Experimental results

In the laboratory, Si ((100) face, n-type, with ErSi2) shows a Schottky barrier for electrons of 0.39 eV.
In the laboratory, GaAs (n-type, before irradiation, with Au) shows a Schottky barrier for electrons of 0.91 eV.